Task: give the experimental result for Na3As (P63/mmc, powder, α, Na3As type, to cubic β, BiLi3 type).
Answer: transition pressure 3.6 GPa

Q: What transition pressure has been measured for Nd (hR24-Pr type, to hP3-Nd type, 298 K)?
A: 35 GPa.

Task: give the experimental result for YbH2 (Pnma, orthorhombic, to hexagonal close packed structure, approximate, 298 K).
Answer: transition pressure 14 GPa

Task: give the experimental result for Nb (kink in shock Hugoniot, second-order electronic transition, not structural, shock-heated).
Answer: transition pressure 80 GPa

Q: What transition pressure has been measured for Mg2SiO4 (β (modified spinel), to γ (spinel), 1273 K)?
A: 17.4 GPa.

Q: What transition pressure has been measured for Ba (I, to phase II)?
A: 5.3 GPa.

Task: give the experimental result for Fe (Im-3m, α, to ε, onset on increasing pressure, 633 K).
Answer: transition pressure 8.5 GPa

Q: What transition pressure has been measured for NH4F (II, to phase III, 298 K)?
A: 1.1531 GPa.

Task: give the experimental result for Ti (P63/mmc, polycrystal, alpha (hcp), to omega, shock loading, high purity (360 ppm O)).
Answer: transition pressure 10.4 GPa

Task: give the experimental result for Tl2O3 (Ia-3, bixbyite, to amorphous, irreversible, 298 K).
Answer: transition pressure 25.2 GPa

Task: give the experimental result for ZrSiO4 (I41/amd, zircon, to reidite, on compression, 298 K).
Answer: transition pressure 19.7 GPa

Q: What transition pressure has been measured for HgSe (metallization)?
A: 15.5 GPa.